When Bi12SiO20 (I23, cubic) is measured, the refractive index is 2.55.
Researchers measured NaNO3 (R-3c, at 527 nm, calcite type, along c, 290 K) and found that its refractive index is 1.3374.
Researchers measured SnO2 and found that its refractive index is 2.1.
When CaF2 (at 1319 nm) is measured, the refractive index is 1.4271.
When Cr (at 633 nm) is measured, the refractive index is 3.1348.
Researchers measured PbMoO4 (at 633 nm, scheelite, along c) and found that its refractive index is 2.262.
When NH4H2AsO4 (along c) is measured, the refractive index is 1.5081.
When Li(N2H5)BeF4 (at 468 nm, along c, 298 K) is measured, the refractive index is 1.4101.
Researchers measured BaMgF4 (greatest principal value) and found that its refractive index is 1.4674.
When Al2O3 (at 2100 nm, sapphire) is measured, the refractive index is 1.735.
Researchers measured LiNbO3 (at 1060 nm, along c, 293 K) and found that its refractive index is 2.16.
When CaCO3 (at 589 nm, calcite, least principal value) is measured, the refractive index is 1.486.
When CaMg0.9Fe0.1Al0.1Si1.9O6 (at 589 nm, clinopyroxene, least principal value) is measured, the refractive index is 1.684.
When SiO2 (amorphous, film, evaporated quartz, visible region) is measured, the refractive index is 1.45.
When KNd(SO4)2(H2O)1 (at 589 nm, middle principal value) is measured, the refractive index is 1.579.
When Al2SiO5 (at 589 nm, sillimanite, middle principal value) is measured, the refractive index is 1.6612.